Reported measurements

| formula | unit cell, experimental |
|---|---|
| RuAsTe (arsenopyrite type, 298 K) | c = 6.4 Å |
| Fe2O3 (P41, maghemite, tetragonal supercell) | a = 8.33 Å, c = 24.99 Å |
| Ca4Na4Be4AlSi7O24F4 (I-4, meliphanite) | a = 10.51 Å, c = 9.89 Å |
| Fe1.5SiO4 (laihunite, subcell of distorted olivine-type superstructure, natural sample) | a = 4.805 Å, b = 10.187 Å, c = 5.801 Å |
| TmCrO3 (orthorhombic) | b = 5.508 Å |
| GaPd (P213, FeSi type) | a = 4.89 Å |
| Cs2CuCl2Br2 (powder, orthorhombic, 298 K) | a = 10.115 Å, b = 7.868 Å, c = 12.818 Å |
| Sc5Ir4Si10 (P4/mbm, Sc5Co4Si10 type) | a = 12.335 Å, c = 4.083 Å |
| BaTiO3 (Pm-3m, cubic perovskite, 473 K) | a = 4.02 Å |
| AmO2 (Fm-3m, fluorite) | a = 5.374 Å |
| LiCa4(BN2)3 (cubic) | a = 7.115 Å |
| Co2P (PbCl2 type (C23), alloy with 32.2 at.% P) | a = 6.63 Å, b = 5.67 Å |
| ZnO (P63mc, film, wurtzite, sol-gel, annealed at 600 C) | a = 3.243 Å, c = 5.193 Å |
| Al12N10O3 (2Hδ) | a = 3.077 Å, c = 5.268 Å |
| (PbS)1.12VS2 (misfit layer, VS2 sublattice of misfit compound) | b = 3.256 Å |
| Ta (Im-3m, body-centered cubic, 293 K) | a = 3.303 Å |
| Ba3CeRu2O9 (P63mc, 6H perovskite) | a = 5.889 Å, c = 14.648 Å |
| MgO (Fm-3m, cubic, NaCl type) | a = 4.217 Å |
| Ni0.79Al0.21 (Fm-3m, A1 (fcc), solid solubility limit) | a = 3.547 Å |
| PrP (face-centred cubic) | a = 5.872 Å |
| LuAuSn (F-43m, powder, MgAgAs type) | a = 6.563 Å |
| Fe3Pt (cP4) | a = 3.76 Å |
| WTe2 (orthorhombic) | a = 6.282 Å, b = 3.496 Å, c = 14.07 Å |
| Tl2Ba2CaCu2O8 (tetragonal) | a = 3.85 Å, c = 29.3 Å |
| In2Te3 (F-43m, zincblende, cell with 4/3 formula units) | a = 6.158 Å |
| K2Ta3S6 (powder, KTaS2 type) | a = 3.332 Å, c = 16.2 Å |
| ErFe4B (P6/mmm, CeCo4B type, 298 K) | c = 6.985 Å |
| NaNbO3 (powder, S orthorhombic, Pmmn, 2x2x4, 773 K) | a = 7.857 Å, b = 7.867 Å, c = 15.728 Å |
| ZrCoGe2 (TiNiSi2 type, tetragonal) | a = 13.2 Å, c = 5.23 Å |
| Ca0.304Gd0.044Cd0.174U0.116Ce0.304Pu0.058PO4 (ceramic, monazite, nominal composition) | a = 6.72 Å, b = 6.965 Å, c = 6.42 Å |
| LiCe(SO4)2 (powder, monoclinic, unique axis c) | a = 13.74 Å, b = 7.076 Å, c = 6.756 Å |
| Bi2Al4O9 | a = 7.721 Å, b = 8.099 Å, c = 5.689 Å |